Task: give the experimental result for InP (film, high-purity MOCVD epilayer, peak mobility versus temperature, 40 K).
Answer: electron mobility 400000 cm²/(V s)

Q: What electron mobility has been measured for Ge (pure, 298 K)?
A: 3800 cm²/(V s).

Task: give the experimental result for Al0.13Ga0.87As (film, 3.5e+15 carriers per cm³, LPE, approximate, 150 K).
Answer: electron mobility 3000 cm²/(V s)

Task: give the experimental result for SrSnO3 (film, Ta-doped, pulsed laser deposited).
Answer: electron mobility 18.5 cm²/(V s)

Task: give the experimental result for PbTe.
Answer: electron mobility 1730 cm²/(V s)

Task: give the experimental result for GaAs (undoped semi-insulating, n-type, Hall, 300 K).
Answer: electron mobility 5950 cm²/(V s)

Q: What electron mobility has been measured for ZnO (film, 5.6e+19 carriers per cm³, n-type, c-axis-oriented, not implanted, Hall, 298 K)?
A: 1.94 cm²/(V s).

Q: What electron mobility has been measured for ZnO (9.3e+16 carriers per cm³, hexagonal, hydrothermal, n-type, in the basal plane, Hall)?
A: 150 cm²/(V s).